- Pt (473 K): thermal conductivity (experimental) 72 W/(m K)
- PbS (cubic, 300 K): thermal conductivity (experimental) 2.5 W/(m K)
- TaC (ceramic, cubic, 400 K): thermal conductivity (experimental) 32 W/(m K)
- Pt: thermal conductivity (experimental) 73.7 W/(m K)
- TiO2 (not direction-resolved, 300 K): thermal conductivity (experimental) 8.4 W/(m K)
- SiC (1e+20 carriers per cm³, 6H, p-type, Al-doped, in the basal plane, 293 K): thermal conductivity (experimental) 142 W/(m K)
- WSe2 (two-dimensional sample, in the basal plane, 298 K): thermal conductivity (experimental) 40 W/(m K)
- Mo (373 K): thermal conductivity (experimental) 146 W/(m K)